compound & method & refractive index \\
\hline
Si3N4 (amorphous, film, at 1550 nm) & experiment & 1.87 \\
K2Si2O5 (amorphous, at 589 nm) & experiment & 1.513 \\
SrAl2(CO3)2(OH)4(H2O) (Pnma, at 589 nm, strontiodresserite, greatest principal value) & experiment & 1.595 \\
Cs2Zn(SO4)2(H2O)6 (at 589 nm, greatest principal value) & experiment & 1.5095 \\
LiNbO3 (at 1152.3 nm, grown from congruent melt, Li/Nb = 0.946, along c, 293 K) & experiment & 2.1515 \\
H2O (P63/mmc, at 589 nm, ice Ih, relative to vacuum, along c, 270.15 K) & experiment & 1.3104 \\
SrF2 (at 3800 nm) & experiment & 1.4209 \\
C (Fd-3m, diamond) & experiment & 2.41 \\